Experimental results

Cr (electrolytic Cr, H2 atmosphere) | measured | melting point 1890 °C
Hf2Si (incongruent) | measured | melting point 2083 °C